Reported measurements

- CrFeCoNi (polycrystal, fcc): longitudinal speed of sound (lab-measured) 5.861 km/s
- CaGeO3 (I41/a, garnet (tetragonal)): longitudinal speed of sound (lab-measured) 6.97 km/s
- Rb (cubic, 0 K): longitudinal speed of sound (lab-measured) 1.638 km/s
- H2O (ice): longitudinal speed of sound (lab-measured) 3.6 km/s